{"formula": "Cs2NaCeCl6", "source": "measured", "unit cell": "a = 10.95 Å"}
{"formula": "Sr3TiSi4O12(OH)(H2O)2 (monoclinic)", "source": "measured", "unit cell": "a = 10.96 Å, b = 7.78 Å, c = 7.8 Å"}
{"formula": "FeSb (P63/mmc, B8)", "source": "measured", "unit cell": "a = 4.09 Å, c = 5.15 Å"}
{"formula": "HgF2 (Fm-3m, fluorite or antifluorite)", "source": "measured", "unit cell": "a = 5.55 Å"}
{"formula": "Cu3Al (Fm-3m, β1, BiF3 type, listed for 300-600 C)", "source": "measured", "unit cell": "a = 5.84 Å"}
{"formula": "VO2 (paramontroseite)", "source": "measured", "unit cell": "a = 4.89 Å, b = 9.39 Å, c = 2.93 Å"}
{"formula": "K2Ca2(SO4)3 (calcium langbeinite, orthorhombic, low-temperature phase, below 184 C)", "source": "measured", "unit cell": "a = 10.33 Å, b = 10.5 Å, c = 10.19 Å"}
{"formula": "FeOOH (goethite (α))", "source": "measured", "unit cell": "a = 4.61 Å, b = 9.96 Å, c = 3.02 Å"}